In the laboratory, BaF2 (Fm-3m, fluorite, for Ba-F) shows a bond length of 2.68 Å.
In the laboratory, YPtAs (P63/mmc, hP12-YPtAs type, for Y-Pt) shows a bond length of 2.997 Å.
According to lab measurements, YTa0.85Nb0.15O4 (powder, M' (monoclinic), shortest of three distances, mixed Ta/Nb site, doped with Eu3+ and Tb3+, for Ta-O) has a bond length of 1.874 Å.
According to lab measurements, KXeO3F (Pna21, shortest of three Xe-O bonds, for Xe-O) has a bond length of 1.75 Å.
According to lab measurements, TbNiC2 (for C-C) has a bond length of 1.375 Å.
According to lab measurements, CuS (covellite, Cu(2)-S(1) bond, for Cu-S, 298 K) has a bond length of 2.34 Å.
According to lab measurements, GaN (film, cubic, shorter of two split first-shell distances, other at 2.20 A, for Ga-N) has a bond length of 1.95 Å.
According to lab measurements, LiEu3O4 (Pnma, shortest Eu-O distance, Eu3+ site, for Eu-O) has a bond length of 2.267 Å.
In the laboratory, NH4F (P63mc, wurtzite, for N-F) shows a bond length of 2.707 Å.
In the laboratory, Hf (α, close-packed hexagonal, for Hf-Hf) shows a bond length of 3.131 Å.
According to lab measurements, Bi2Sr2CaCu2O8 (2212, Cu-O(1) bond, for Cu-O) has a bond length of 1.91 Å.
In the laboratory, CaHPO4 (average, for P-O) shows a bond length of 1.54 Å.
In the laboratory, Ba2YCu3O6.06 (P4/mmm, tetragonal, Cu(2)-O(2), plane copper site, for Cu-O, 298 K) shows a bond length of 1.9406 Å.
In the laboratory, MnSiO3 (pyroxmangite, tetrahedron mean, site Si2, for Si-O) shows a bond length of 1.63 Å.
In the laboratory, Sr2MnGaO4.78F1.22 (P4/mmm, powder, tetragonal perovskite, apical, for Mn-O) shows a bond length of 1.876 Å.
According to lab measurements, Ba(PO3)2 (P212121, polymetaphosphate, mean over 10-coordinate Ba site, for Ba-O) has a bond length of 2.93 Å.
According to lab measurements, CuClLaNb2O7 (orthorhombic layered perovskite, shortest of four unequal Cu-Cl distances, for Cu-Cl) has a bond length of 2.38 Å.
In the laboratory, BaS4(H2O)1 (terminal bond of S4 ion, for S-S) shows a bond length of 2.03 Å.
According to lab measurements, Ba8Pt4Er3O17.5 (Pm-3m, octahedral Pt(IV), for Pt-O) has a bond length of 2.014 Å.
According to lab measurements, MnF2 (P42/mnm, rutile, four equatorial bonds of octahedron, for Mn-F) has a bond length of 2.131 Å.
According to lab measurements, Na3AsO3S(H2O)7 (for As-S) has a bond length of 2.14 Å.
In the laboratory, K2Mo8O16 (Mo(1)-O(2'), distorted clusters, for Mo-O) shows a bond length of 2.078 Å.
According to lab measurements, SiO2 (P6222, β, for Si-O) has a bond length of 1.6191 Å.
According to lab measurements, Mn(HSO4)2(H2SO4)2 (mean S-O (not S-OH) in H2SO4 groups, for S-O) has a bond length of 1.435 Å.